{"formula": "B (crystallised boron, 299.8 K)", "source": "measured", "heat capacity [J/(mol K)]": 10.77}
{"formula": "HgCl2 (298 K)", "source": "measured", "heat capacity [J/(mol K)]": 73.5}
{"formula": "H2O (P63/mmc, ice Ih, 273.15 K)", "source": "measured", "heat capacity [J/(mol K)]": 36.3}
{"formula": "Mn3C (α, 298 K)", "source": "measured", "heat capacity [J/(mol K)]": 93.3}
{"formula": "Ir (Fm-3m, fcc, 298 K)", "source": "measured", "heat capacity [J/(mol K)]": 24.9}
{"formula": "S (rhombic, 298 K)", "source": "measured", "heat capacity [J/(mol K)]": 22.7}
{"formula": "ZrSiO4 (I41/amd, zircon, 298 K)", "source": "measured", "heat capacity [J/(mol K)]": 98.4}
{"formula": "Ta (bcc, 293 K)", "source": "measured", "heat capacity [J/(mol K)]": 25.9}
{"formula": "Mn0.37Si0.63 (293 K)", "source": "measured", "heat capacity [J/(mol K)]": 21.73}
{"formula": "Cu0.706Zn0.294 (293 K)", "source": "measured", "heat capacity [J/(mol K)]": 24.2}
{"formula": "GaP (300 K)", "source": "measured", "heat capacity [J/(mol K)]": 43.2}
{"formula": "MgCr2O4 (298 K)", "source": "measured", "heat capacity [J/(mol K)]": 126.8}
{"formula": "Sn (I41/amd, white tin, 298 K)", "source": "measured", "heat capacity [J/(mol K)]": 26.36}
{"formula": "CoAsS (cobaltite)", "source": "measured", "heat capacity [J/(mol K)]": 68.7}
{"formula": "HfO2 (298 K)", "source": "measured", "heat capacity [J/(mol K)]": 60.3}
{"formula": "Ru (mean over the temperature range, 273 to 373 K)", "source": "measured", "heat capacity [J/(mol K)]": 25.8}